Experimental results

formula	reflectance (lab-measured) [%]
Co2CuS4 (at 546 nm, carrollite)	42.3
Bi2Te2S (R-3m, at 400 nm, tetradymite, R1, lower of the two polarised reflectances)	50
Al (at 4000 nm)	98
PbCuAsS3 (Pmn21, at 580 nm, seligmannite, R2 polarisation)	33.1
Cu5As2 (at 400 nm, koutekite, R2 of anisotropic polished section)	50.8
Co2CuS4 (at 589 nm, carrollite)	42.7
Bi2Te3 (R-3m, at 700 nm, tellurobismuthite, R1 of bireflectance pair, polished section)	63.4
Sb2AsS2 (at 580 nm, pääkkönenite, R2, polished section, higher of two polarisations)	46.3
CuAsS (Pna21, at 400 nm, lautite, R1, lower polarised reflectance)	36
Mo (at 2480 nm)	97.1
Ni3Fe (Fm-3m, at 540 nm, awaruite, natural mineral)	64.2
Ge (Fd-3m, diamond, wide range in the infrared)	36
Ag5SbS4 (Cmc21, at 400 nm, stephanite, R1, lower polarised reflectance)	31
Ag3SbS3 (R3c, at 546 nm, pyrargyrite, ordinary ray Ro, in air, in the basal plane)	30.4
Pd2Sn (Pnma, at 580 nm, paolovite, R2 polarisation, natural mineral)	55.4
Ge (at 10000 nm)	36
K (at 540 nm)	91.8
Ag (at 650 nm)	93.5
NiS (at 580 nm, millerite, R2 of anisotropic pair R1-R2, polarised)	54.8
Pb4FeSb6S14 (P21/c, at 400 nm, jamesonite, R1, minimum for polarised light)	37.6
Ag (at 257 nm)	24
MoS2 (at 590 nm, molybdenite, in the basal plane)	40
BaSO4 (polycrystal, at 22000 nm, baryte, fine-grained natural baryte)	6.34
Cu (at 10000 nm)	98.4